Measured properties

In the laboratory, NdB6 (X-ray density, nominal MB6) shows a density of 4.943 g/cm³.
In the laboratory, Pb4FeSb6S14 (jamesonite, monoclinic, specific gravity of mineral) shows a density of 5.63 g/cm³.
In the laboratory, H2SnCl6(H2O)6 (288 to 298 K) shows a density of 1.93 g/cm³.
According to lab measurements, TaC0.38 (β (hexagonal Ta2C)) has a density of 14.97 g/cm³.
According to lab measurements, IBr has a density of 4.414 g/cm³.
In the laboratory, CaS5(CaS2O3)(Ca(OH)2)6(H2O)20 (P21/c, bazhenovite) shows a density of 1.845 g/cm³.
In the laboratory, Ni (film, electrodeposited, Watts bath, as deposited) shows a density of 8.9 g/cm³.
According to lab measurements, Ca(H2PO4)2(H2O) (P-1, calculated from unit cell, 298 K) has a density of 2.231 g/cm³.